In the laboratory, Ru (P63/mmc, hcp, 293 K) shows a density of 12.43 g/cm³.

In the laboratory, InN shows a density of 6.88 g/cm³.

According to lab measurements, K2RuCl6 (Fm-3m) has a density of 2.782 g/cm³.

According to lab measurements, ZnTm2S4 (Pnma, olivine type, calculated from X-ray cell) has a density of 5.42 g/cm³.

According to lab measurements, Nd2O2S has a density of 6.22 g/cm³.

In the laboratory, Be (wire, 298 K) shows a density of 1.8 g/cm³.

According to lab measurements, Au2Bi (maldonite) has a density of 15.5 g/cm³.

According to lab measurements, BN (theoretical full density, non-cubic form) has a density of 2.27 g/cm³.

According to lab measurements, Fe3O4 (Fd-3m, magnetite, inverse spinel, theoretical (X-ray) density) has a density of 5.2 g/cm³.

In the laboratory, Ca2Al2VSi3O12(OH) (mukhinite) shows a density of 3.47 g/cm³.

According to lab measurements, LaTe3 (Cmcm, orthorhombic (pseudotetragonal)) has a density of 6.88 g/cm³.

According to lab measurements, MnNbOF5(H2O)4 (powder, orthorhombic) has a density of 2.76 g/cm³.

According to lab measurements, BaAl2Si3O10(H2O)4 (eddingtonite) has a density of 2.8 g/cm³.

In the laboratory, NiS (rhombohedral) shows a density of 5.5 g/cm³.

According to lab measurements, Bi6Pb4S9Se4 (P2/m, weibullite) has a density of 7.145 g/cm³.

In the laboratory, AlN (P63mc, wurtzite, theoretical full density) shows a density of 3.26 g/cm³.

According to lab measurements, BiI3 (R-3, trigonal, D0_5 type) has a density of 5.778 g/cm³.

According to lab measurements, LiNaB4O7 (Fdd2, calculated from X-ray cell) has a density of 2.563 g/cm³.

According to lab measurements, Ni78.9P21.1 (amorphous) has a density of 7.93 g/cm³.

According to lab measurements, Xe (Fm-3m, fcc) has a density of 3.6 g/cm³.

In the laboratory, Sr0.99AlEu0.01SiN3 (orthorhombic, calculated from lattice parameters) shows a density of 4.195 g/cm³.

In the laboratory, KAlSi2O6 (leucite, from specific gravity) shows a density of 2.5 g/cm³.

In the laboratory, Mg2InSbO6 (rhombohedral Mg3TeO6 type) shows a density of 5.43 g/cm³.

In the laboratory, ZnMn3O7(H2O)3 (P-1, chalcophanite, X-ray density from cell) shows a density of 3.827 g/cm³.

According to lab measurements, CaSO4 (298 K) has a density of 2.97 g/cm³.

In the laboratory, Ca2SiO4 (Pnma, γ, olivine type) shows a density of 2.94 g/cm³.

According to lab measurements, Fe3O4 (Fd-3m, magnetite, from specific gravity) has a density of 5.17 g/cm³.

According to lab measurements, Mn3(AsO4)(OH)4 (flinkite, natural mineral, specific gravity) has a density of 3.87 g/cm³.

According to lab measurements, Tl2O3 (brown form, 288 to 298 K) has a density of 9.65 g/cm³.

In the laboratory, V (bcc) shows a density of 6.092 g/cm³.

According to lab measurements, Mg(HCO3)(OH)(H2O)2 (P21/c, nesquehonite, from X-ray cell) has a density of 1.856 g/cm³.

According to lab measurements, Ta (fibre, given as relative density) has a density of 16.6 g/cm³.